Task: give the experimental result for AgGaS2.
Answer: bulk modulus 60 GPa

Task: give the experimental result for LiI (Fm-3m, rocksalt, isothermal, from compiled compressibilities, 298 K).
Answer: bulk modulus 17.2 GPa

Q: What bulk modulus has been measured for Zn4Si2O7(OH)2(H2O) (Imm2, hemimorphite, adiabatic, Hashin-Shtrikman average from single-crystal moduli, 298 K)?
A: 74.2 GPa.

Q: What bulk modulus has been measured for Pd80Si20 (amorphous)?
A: 178.5 GPa.

Task: give the experimental result for Al (adiabatic, 148 K).
Answer: bulk modulus 79.013 GPa

Q: What bulk modulus has been measured for MnO (manganosite, adiabatic, 298 K)?
A: 153 GPa.

Q: What bulk modulus has been measured for KCl0.832Br0.168 (adiabatic, 523 K)?
A: 15.92 GPa.

Task: give the experimental result for Al2O3 (adiabatic, Birch-Murnaghan fit).
Answer: bulk modulus 255 GPa

Q: What bulk modulus has been measured for Ti3Si0.5Al0.5C2 (polycrystal, 298 K)?
A: 166 GPa.

Task: give the experimental result for Ti2AlC (MAX phase).
Answer: bulk modulus 144 GPa

Task: give the experimental result for Rh (Fm-3m, fcc, annealed, 298 K).
Answer: bulk modulus 280 GPa

Task: give the experimental result for CdSnO3.
Answer: bulk modulus 185 GPa

Task: give the experimental result for KCa2Nb3O10 (powder, orthorhombic, nonhydrostatic compression, no pressure medium).
Answer: bulk modulus 68.5 GPa

Q: What bulk modulus has been measured for Sb (298 K)?
A: 38.3 GPa.

Task: give the experimental result for SiO2 (quartz).
Answer: bulk modulus 40 GPa

Task: give the experimental result for Al2O3 (ceramic, sintered).
Answer: bulk modulus 263 GPa

Q: What bulk modulus has been measured for CaO (lime, adiabatic, 298 K)?
A: 114.7 GPa.

Q: What bulk modulus has been measured for SiO2 (C2/c, coesite, adiabatic, 298 K)?
A: 113.7 GPa.

Q: What bulk modulus has been measured for Cd (hexagonal, Reuss value from single-crystal elastic constants, 300 K)?
A: 48.8 GPa.

Q: What bulk modulus has been measured for ZnO (polycrystal, hexagonal, 293 K)?
A: 143 GPa.

Task: give the experimental result for Al2O3 (trigonal, Reuss value from single-crystal elastic constants, 298 K).
Answer: bulk modulus 251.9 GPa

Task: give the experimental result for AlN (P63mc, wurtzite).
Answer: bulk modulus 185 GPa

Task: give the experimental result for Mg0.9000Li0.1000 (hexagonal, derived from measured stiffnesses, Voigt and Reuss averages equal, 298 K).
Answer: bulk modulus 34.2 GPa

Q: What bulk modulus has been measured for CsCl (adiabatic)?
A: 18.2 GPa.

Q: What bulk modulus has been measured for Ti (polycrystal, annealed, commercial purity)?
A: 108 GPa.

Task: give the experimental result for CaO (adiabatic, isotropic average, 300 K).
Answer: bulk modulus 112 GPa

Task: give the experimental result for Te (isothermal).
Answer: bulk modulus 18.242 GPa

Task: give the experimental result for Cd (P63/mmc, hcp).
Answer: bulk modulus 51 GPa

Q: What bulk modulus has been measured for GeO2 (P42/mnm, rutile, adiabatic, Hill average of single-crystal constants, 293 K)?
A: 258.85 GPa.

Task: give the experimental result for BaF2 (Fm-3m).
Answer: bulk modulus 58.4 GPa

Q: What bulk modulus has been measured for Mg?
A: 35.6 GPa.

Q: What bulk modulus has been measured for C (Fd-3m, diamond, 1600 K)?
A: 415 GPa.